composition, source, defect level below the conduction band [eV]
Si (for Mg), experimental, 0.4
"Si (electron trap E1, for carbon-oxygen-hydrogen (COH) complex)", experimental, 0.12
"Ge (donor or acceptor, for Au)", experimental, 0.2
"Ge (substitutional, 2-/3- transition, for Cu)", experimental, 0.26